composition & method & elastic constant C16 [GPa] \\
\hline
NaBi(MoO4)2 (scheelite type) & experiment & -11 \\